{"formula": "Sm2(SO4)3(H2O)8 (to O(3), shortest of eight Sm-O, for Sm-O)", "source": "measured", "bond length [Å]": 2.34}
{"formula": "TlBr (Pm-3m, CsCl type, for Tl-Br)", "source": "measured", "bond length [Å]": 3.436}
{"formula": "PCl5 (in PCl6- octahedron, P(2)-Cl(4), for P-Cl)", "source": "measured", "bond length [Å]": 2.04}
{"formula": "Br2 (solid, intramolecular bond in the solid, for Br-Br, 80 K)", "source": "measured", "bond length [Å]": 2.294}